Laboratory data

Zn3P2 (tetragonal) | experimental | formation enthalpy -195 kJ/mol
EuBr3 | experimental | formation enthalpy -799 kJ/mol
CaMoO4 (298 K) | experimental | formation enthalpy -1546.8 kJ/mol
NbC0.838 (298 K) | experimental | formation enthalpy -125.7 kJ/mol
Cr7C3 (298 K) | experimental | formation enthalpy -181.17 kJ/mol
NiF2 (rutile type) | experimental | formation enthalpy -652 kJ/mol
LaS (298 K) | experimental | formation enthalpy -472 kJ/mol
CaC2 (298 K) | experimental | formation enthalpy -59.8 kJ/mol
Cu2S (chalcocite, orthorhombic (α), 298 K) | experimental | formation enthalpy -83.9 kJ/mol
Na8Al6Si6O24Cl2 (sodalite, 298.15 K) | experimental | formation enthalpy -13458 kJ/mol
NaBrO3 | experimental | formation enthalpy -342.8 kJ/mol
NaHSeO4 (298 K) | experimental | formation enthalpy -821.4 kJ/mol
BiOCl (298.15 K) | experimental | formation enthalpy -366.9 kJ/mol
Ag2SeO4 (orthorhombic, 298 K) | experimental | formation enthalpy -431 kJ/mol
TiBr2 (298.15 K) | experimental | formation enthalpy -402 kJ/mol
MgO (microcrystalline, 298 K) | experimental | formation enthalpy -601.6 kJ/mol